- UNiSn (cubic): Néel temperature (experimental) 42.9 K
- GdNiC2 (approximate, magnetization anomaly in field along c): Néel temperature (experimental) 20 K
- CrAs: Néel temperature (experimental) 280 K
- YbCrO3 (Pnma, Yb sublattice): Néel temperature (experimental) 3 K
- Ce(Os0.6Fe0.4)2Al10 (polycrystal, magnetic phase transition T0, antiferromagnetic order proposed): Néel temperature (experimental) 27 K
- PuC (approximate, from resistivity anomaly): Néel temperature (experimental) 100 K
- Cs2CoCl4 (3D long-range ordering of weakly coupled chains): Néel temperature (experimental) 0.222 K
- TbSr2Cu2.69Mo0.31O7 (Tb ordering): Néel temperature (experimental) 5.4 K
- Eu: Néel temperature (experimental) 90 K
- CeIrSi3 (BaNiSn3 type): Néel temperature (experimental) 5 K
- Ba2FeWO6 (Fm-3m, polycrystal, double perovskite): Néel temperature (experimental) 20 K
- NpS (first-order transition): Néel temperature (experimental) 19 K
- O2 (α, coincides with β to α transition on cooling): Néel temperature (experimental) 23.9 K
- EuFe2As2 (Fe sublattice ordering, undoped parent): Néel temperature (experimental) 190 K
- NdFeSi2: Néel temperature (experimental) 6.5 K
- BiFeO3 (R3c, approximate, G-type): Néel temperature (experimental) 673 K
- NiI2(NH3)6: Néel temperature (experimental) 0.31 K
- TbMnO3 (sinusoidal Mn spin ordering): Néel temperature (experimental) 41 K
- FeCl2 (crystalline): Néel temperature (experimental) 24 K
- Ca3CrN3 (approximate value): Néel temperature (experimental) 240 K
- Yb3Pt4 (R-3): Néel temperature (experimental) 2.4 K
- EuTe: Néel temperature (experimental) 9.7 K
- TbSr2Cu2.69Mo0.31O7 (Tb ordering, for Tb): Néel temperature (experimental) 5.4 K
- Mn3Al2Ge3O12 (Ia-3d, garnet, approximate): Néel temperature (experimental) 7 K
- K2FeO4: Néel temperature (experimental) 4.2 K
- Pr0.75Dy0.25Ni2B2C: Néel temperature (experimental) 4.5 K
- CoO: Néel temperature (experimental) 295 K
- CaV2O4 (powder, Ca content 1.00, at 1 T): Néel temperature (experimental) 78 K
- (NH4)2FeF5 (α): Néel temperature (experimental) 7.5 K
- NiBr2(H2O)6: Néel temperature (experimental) 8.3 K
- YMnO3 (approximate): Néel temperature (experimental) 77 K
- Sr2MnSbO6 (perovskite): Néel temperature (experimental) 10 K